Laboratory data

In the laboratory, Hg0.8Cd0.2Te (F-43m, zincblende, heavy holes) shows a hole mass of 0.4 m_e.
According to lab measurements, Sn (Fd-3m, α, heavy holes) has a hole mass of 0.2 m_e.